Experimental results

InN (300 K) was studied experimentally, and its band gap equals 0.64 eV.
As measured, ZnSnP2 (chalcopyrite) is found to have a band gap of 1.45 eV.
MnTe (F-43m, film, zincblende, s-p bandgap, MBE epilayer, optical reflectance) was studied experimentally, and its band gap equals 3.2 eV.
As measured, Rb3Bi2Br9 (Pnma, orthorhombic) is found to have a band gap of 2.62 eV.
InS (orthorhombic, 4.2 K) was studied experimentally, and its band gap equals 2.07 eV.
As measured, GaAs (F-43m, zinc blende, direct, at liquid nitrogen or helium temperature, reflectivity) is found to have a band gap of 1.55 eV.
As measured, AlN (strain-free, 10 K) is found to have a band gap of 6.09 eV.
As measured, Si (amorphous, hydrogenated a-Si:H, 298 K) is found to have a band gap of 1.75 eV.
BaHgSnS4 (β, orthorhombic) was studied experimentally, and its band gap equals 2.77 eV.
As measured, Zn2In2S5 (R3m, IIIa, direct, E perpendicular to c, reflection, in the basal plane, 300 K) is found to have a band gap of 2.62 eV.
CuInSnS4 (film, spray-pyrolysed) was studied experimentally, and its band gap equals 1.1 eV.
AgBr (approximate) was studied experimentally, and its band gap equals 2.9 eV.
As measured, CuIn0.85Ga0.15Se2 (chalcopyrite) is found to have a band gap of 1.1 eV.
TlBiS2 was studied experimentally, and its band gap equals 0.4 eV.
Lu2O3 (film, reactively sputtered) was studied experimentally, and its band gap equals 5.4 eV.
CdAl2S4 (tetragonal, approximate) was studied experimentally, and its band gap equals 4.2 eV.